TlS₂ is a semiconductor whose band gap is approximately 1.4 eV. For thallium(III) oxide, the band gap is 1.4 eV.